Experimental results

formula	refractive index (measured)
NaAl11O17 (at 589 nm, β-alumina, greatest principal value)	1.7